composition & method & microindentation hardness [GPa] \\
\hline
Y3Si5 (load 0.3-0.4 N, 293 K) & experiment & 8.45 \\
W2C & experiment & 30 \\
SiC (approximate value) & experiment & 28 \\
Be12Nb (polycrystal, tetragonal, 1373 K) & experiment & 3.8 \\
(ZrO2)0.92(Y2O3)0.08 (ceramic, cubic, microwave sintered, heating rate 5 C/min) & experiment & 12.97 \\
ZnSnAs2 (chalcopyrite) & experiment & 4.55 \\
CdGeP2 (I-42d, chalcopyrite) & experiment & 6.7 \\
HgTe & experiment & 0.3 \\